Measured properties

Mo2C (298 K) | lab-measured | resistivity 98 μΩ cm
W (288 K) | lab-measured | resistivity 5.33 μΩ cm